Reported measurements

formula	breakdown field (experimental) [MV/cm]
Sc2O3 (film, at 5 mA/cm2, 40 nm film grown at 600 C on n-GaN, leaky)	0.7
BaTiO3 (0.02 cm thick, 273 K)	0.04
KBr (static (DC) field)	0.69
SiO2 (amorphous, film, anodic oxide)	5.2
KBr (at liquid air temperature)	0.25
BeO (ceramic, 99.5% purity)	0.095
Si (approximate critical field)	0.3
SiO2 (amorphous, film)	13
Ga2O3 (film, e-beam evaporated layer)	3.6
SiO2 (amorphous, film, TEOS deposited at 700 C)	10
Gd2O3 (Ia-3, film, Mn2O3 type, epitaxial single-crystal (110) film about 200 Å thick, on GaAs)	3.5
SiC (p-n diode)	2.4
HfO2 (film, 10 nm thick film, 298 K)	6.5
GaAs (approximate value, 298 K)	0.4
Al2O3 (ceramic)	0.18
Si (at doping of 10^17 cm-3, 298 K)	0.6
Ge (approximate value, 298 K)	0.1
NaCl (nominally pure, mean, 8 ms and 70 us impulses, 373 K)	1.2
Ta2O5 (film, 44.6 nm ECR-PECVD film on n-Si, defined at leakage of 1e-6 A/cm2)	6.8
GaP	1.3
Si3N4 (amorphous, film, approximate, varies with process)	10
SiO (film, evaporated)	0.4
Ta2O5 (amorphous, film, anodic)	6
Al2O3 (amorphous, film, anodic barrier oxide, about 12 nm thick, approximate value)	8